Reported measurements

Be5Au (C15) by measurement -> unit cell a = 6.69 Å
NaCaMn3(AsO4)3 (arseniopleite, alluaudite type, cell transformed to C2/c setting) by measurement -> unit cell a = 12.36 Å, b = 13.06 Å
Ag2S (α, monoclinic) by measurement -> unit cell a = 4.226 Å
ZnS (F-43m, zincblende) by measurement -> unit cell a = 5.39 Å
SiO2 (P42/mnm, stishovite, 298 K) by measurement -> unit cell a = 4.18 Å, c = 2.65 Å
Zn3(PO4)2(H2O)4 (parahopeite) by measurement -> unit cell a = 5.768 Å, b = 7.55 Å, c = 5.296 Å
SiC (P63mc, 6H) by measurement -> unit cell a = 3.081 Å, c = 15.092 Å
GdClH (R-3m, ZrBr type) by measurement -> unit cell a = 3.826 Å, c = 27.471 Å
KNiF3 (perovskite) by measurement -> unit cell a = 4.01 Å
SrGa2O4 (β) by measurement -> unit cell a = 8.392 Å, b = 9.018 Å, c = 10.697 Å
HoAsO4 (I41/amd, zircon) by measurement -> unit cell a = 7.055 Å, c = 6.316 Å
SmBr2 (PbCl2 type) by measurement -> unit cell a = 9.506 Å, b = 7.977 Å, c = 4.754 Å
Cd2Co2F6S (cubic) by measurement -> unit cell a = 10.686 Å
YRh2 (Fd-3m, MgCu2 type (C15)) by measurement -> unit cell a = 7.498 Å
Ni3Sn4 by measurement -> unit cell c = 5.22 Å
BiSeCl (orthorhombic, Pnam setting) by measurement -> unit cell a = 8.079 Å, b = 9.305 Å, c = 4.218 Å
CaIrO3 (powder, post-perovskite, 550 K) by measurement -> unit cell a = 3.147 Å, b = 9.9 Å, c = 7.318 Å
PbCrO4 (tetragonal, high-temperature form, stable above 783 °C) by measurement -> unit cell a = 6.74 Å, c = 13.97 Å
Pb3Bi2S6 (xilingolite, monoclinic, natural mineral) by measurement -> unit cell c = 20.68 Å
RbAl(SO4)2(H2O)12 (alum (H4_13)) by measurement -> unit cell a = 12.22 Å
UN2 (pseudo-face-centred cubic) by measurement -> unit cell a = 5.31 Å
Rh17S15 (cubic) by measurement -> unit cell a = 9.911 Å
ZrCl3 (β, hexagonal) by measurement -> unit cell a = 6.382 Å, c = 6.135 Å
B6O (rhombohedral, hexagonal axes) by measurement -> unit cell a = 5.37 Å, c = 12.31 Å
Fe (Fm-3m, γ, fcc, above 912 C) by measurement -> unit cell a = 3.647 Å
Nb88.8Ni3.7Ti6.5Co0.9 (Im-3m, bcc, phase within as-cast multiphase alloy) by measurement -> unit cell a = 3.306 Å
KO2 (I4/mmm, α) by measurement -> unit cell a = 4.034 Å, c = 6.699 Å
Cu2HgSiTe4 (I-42m, stannite, 300 K) by measurement -> unit cell a = 6.092 Å, c = 11.831 Å
TiB2 by measurement -> unit cell a = 3.03 Å
Mg0.5Mn0.5Fe2O4 by measurement -> unit cell a = 8.46 Å
Ni2MnGa0.88Cu0.12 (polycrystal, D0_22-like tetragonal martensite, coexists with monoclinic 14M phase, 298 K) by measurement -> unit cell a = 3.892 Å, c = 6.511 Å
TiN (face-centred cubic) by measurement -> unit cell a = 4.24 Å